composition	magnetic order (lab-measured)
DyPdSn (Pnma, TiNiSi type)	antiferromagnetic
LiCrS2 (P-3m1, filled CdI2 type, 4.2 K)	antiferromagnetic
Gd2Cl3	antiferromagnetic
Eu2Ir2O7 (Fd-3m, pyrochlore)	antiferromagnetic
YFe2 (crystalline, not amorphous)	ferromagnetic
FeO (wüstite, slightly iron-deficient, below Néel temperature, rhombohedrally distorted rock salt)	antiferromagnetic
AgVP2Se6 (powder)	ferromagnetic
MnTe0.8Se0.2 (P63/mmc, NiAs type)	antiferromagnetic